Laboratory data

Tb (P63/mmc, hcp) was studied experimentally, and its heat capacity equals 6.92 cal/(mol K).
Nd2Se3 (298 K) was studied experimentally, and its heat capacity equals 31.109 cal/(mol K).
As measured, EuS (298 K) is found to have a heat capacity of 11.993 cal/(mol K).
Na2SO4(H2O)10 (298 K) was studied experimentally, and its heat capacity equals 144.5 cal/(mol K).
As measured, CaAl4O7 (298 K) is found to have a heat capacity of 48 cal/(mol K).
As measured, Al2Se3 (298 K) is found to have a heat capacity of 28.195 cal/(mol K).
IrO2 (298 K) was studied experimentally, and its heat capacity equals 14.3 cal/(mol K).
AlH3 (hexagonal, 298.15 K) was studied experimentally, and its heat capacity equals 9.61 cal/(mol K).
As measured, CaSO4(H2O)2 (constant value given for the temperature range, 282 to 373 K) is found to have a heat capacity of 46.8 cal/(mol K).
Fe (α, 300 K) was studied experimentally, and its heat capacity equals 6.05 cal/(mol K).
Li2BeF4 (298 K) was studied experimentally, and its heat capacity equals 32.263 cal/(mol K).
PrO1.83 (298 K) was studied experimentally, and its heat capacity equals 15.436 cal/(mol K).
MgSO4(H2O)6 (298 K) was studied experimentally, and its heat capacity equals 83.2 cal/(mol K).
SbBr3 (298 K) was studied experimentally, and its heat capacity equals 25.94 cal/(mol K).
As measured, CaWO4 (292 to 322 K) is found to have a heat capacity of 27.8 cal/(mol K).
VC (293 K) was studied experimentally, and its heat capacity equals 7.97 cal/(mol K).
Pr (dhcp, 298 K) was studied experimentally, and its heat capacity equals 6.56 cal/(mol K).
As measured, MnSO4 (298 K) is found to have a heat capacity of 23.94 cal/(mol K).
As measured, Cu2Te (Z, 298 K) is found to have a heat capacity of 18.116 cal/(mol K).
Fe3Si (α, 293 K) was studied experimentally, and its heat capacity equals 23.5 cal/(mol K).